[measured] ZrSiO4 (ceramic, at 1 MHz): static permittivity = 7.8